Molybdenum diarsenide (MoAs2) is a metal, with no band gap.

PrOs4As12 is metallic, so its band gap is 0 eV.